Experimental results

- PbSc0.275Ta0.275Ti0.45O3 (ceramic, constant stress, near morphotropic phase boundary): static permittivity (measured) 4000
- BaTiO3 (tetragonal, constant stress, in the basal plane): static permittivity (measured) 3000
- S (polycrystal, cast, aged, at 400 MHz): static permittivity (measured) 3.9
- CdTe: static permittivity (measured) 10
- ZnS (F-43m, zincblende): static permittivity (measured) 7.8
- GaAs (298 K): static permittivity (measured) 13
- LaAlO3 (ceramic, at microwave frequency): static permittivity (measured) 23